{"formula": "Ba3Fe2WO9 (hexagonal perovskite)", "source": "experimental", "magnetic order": "ferrimagnetic"}
{"formula": "UCo0.95Fe0.05Al", "source": "experimental", "magnetic order": "ferromagnetic"}
{"formula": "RbNiF3 (6H)", "source": "experimental", "magnetic order": "ferrimagnetic"}
{"formula": "MnNiGe (helical)", "source": "experimental", "magnetic order": "antiferromagnetic"}
{"formula": "DyPd2Sn", "source": "experimental", "magnetic order": "antiferromagnetic"}
{"formula": "USb (type I or IA)", "source": "experimental", "magnetic order": "antiferromagnetic"}
{"formula": "CePd2Ga (Pnma, YPd2Si type)", "source": "experimental", "magnetic order": "antiferromagnetic"}
{"formula": "HoCo2Si2", "source": "experimental", "magnetic order": "antiferromagnetic"}
{"formula": "La0.8Sr0.2Mn0.9Nb0.1O3", "source": "experimental", "magnetic order": "ferromagnetic"}
{"formula": "LuFe4B", "source": "experimental", "magnetic order": "ferromagnetic"}
{"formula": "ErOs2 (P63/mmc, C14 Laves)", "source": "experimental", "magnetic order": "ferromagnetic"}
{"formula": "Nd0.5Sr0.5MnO3 (perovskite, CE-type, charge and orbital ordered)", "source": "experimental", "magnetic order": "antiferromagnetic"}
{"formula": "Pt3Cr (Pm-3m, ordered L12)", "source": "experimental", "magnetic order": "ferromagnetic"}
{"formula": "MnB (Pnma, FeB type)", "source": "experimental", "magnetic order": "ferromagnetic"}
{"formula": "Co65.7Fe4.3Si17B13 (amorphous)", "source": "experimental", "magnetic order": "ferromagnetic"}
{"formula": "Ni0.762Mn0.238 (film, electrodeposited, 298 K)", "source": "experimental", "magnetic order": "ferromagnetic"}
{"formula": "KEr(MoO4)2 (zero field, k = (0,0,0), AxCz mode, 0.07 K)", "source": "experimental", "magnetic order": "antiferromagnetic"}
{"formula": "YBa2Cu3O6 (stated for YBa2Cu3O6+x with x < 0.2)", "source": "experimental", "magnetic order": "antiferromagnetic"}
{"formula": "Fe2O3 (hematene (2D α-Fe2O3), exfoliated 2D layer, not bulk)", "source": "experimental", "magnetic order": "ferromagnetic"}
{"formula": "TbP (Fm-3m, type II, moments parallel to k)", "source": "experimental", "magnetic order": "antiferromagnetic"}
{"formula": "PrFeO3 (orthorhombic, canted)", "source": "experimental", "magnetic order": "antiferromagnetic"}
{"formula": "TiBe1.5Cu0.5", "source": "experimental", "magnetic order": "ferromagnetic"}
{"formula": "GdBa2Cu3O6.9 (powder, Gd moments, antiferromagnetic coupling along c)", "source": "experimental", "magnetic order": "antiferromagnetic"}
{"formula": "MnCr2O4 (Fd-3m, normal spinel, ferrimagnetic spiral below 18 K)", "source": "experimental", "magnetic order": "ferrimagnetic"}
{"formula": "Fe0.65Ni0.35 (fcc)", "source": "experimental", "magnetic order": "ferromagnetic"}
{"formula": "Dy3Co11B4 (P6/mmm)", "source": "experimental", "magnetic order": "ferrimagnetic"}
{"formula": "CrMnAs (P4/nmm, Cu2Sb type)", "source": "experimental", "magnetic order": "antiferromagnetic"}
{"formula": "Er3Co11B4", "source": "experimental", "magnetic order": "ferrimagnetic"}
{"formula": "PrCo12B6 (R-3m, SrNi12B6 type)", "source": "experimental", "magnetic order": "ferromagnetic"}
{"formula": "Ca2Mn3O8 (C2/m, powder)", "source": "experimental", "magnetic order": "antiferromagnetic"}
{"formula": "Th6Mn23H30 (hydrogen content approximate)", "source": "experimental", "magnetic order": "ferromagnetic"}
{"formula": "Fe (Im-3m, α, bcc, along [100])", "source": "experimental", "magnetic order": "ferromagnetic"}